composition & method & unit cell \\
\hline
K3H2P3O10(H2O) & experiment & a = 7.588 Å, b = 11.163 Å, c = 26.697 Å \\
NbO2F (Pm-3m, cubic ReO3 structure) & experiment & a = 3.902 Å \\
NdOCl (P4/nmm, PbFCl type) & experiment & a = 4.018 Å, c = 6.782 Å \\
Cu10.4Hg1.6Sb4S12 (I-43m, schwatzite (mercurian tetrahedrite)) & experiment & a = 10.453 Å \\
EuNi2Ge2 (I4/mmm, CeAl2Ga2 type) & experiment & a = 4.133 Å, c = 10.126 Å \\
InCl (cubic) & experiment & a = 12.37 Å \\
CoCl2 (R-3m, C19) & experiment & a = 3.56 Å, c = 17.44 Å \\
Ca8Si12O32(H2O)9 (gyrolite) & experiment & a = 9.72 Å \\
Au0.525Cd0.475 (Pm-3m, CsCl type, 673 K) & experiment & a = 3.34 Å \\
Sr2GaSbO6 (cubic) & experiment & a = 7.892 Å \\
Tl3SbS4 & experiment & a = 6.285 Å, b = 6.364 Å, c = 11.647 Å \\
Sr2Ni(NO2)6 (Fm-3m, K2PtCl6 type (J1_1)) & experiment & a = 10.56 Å \\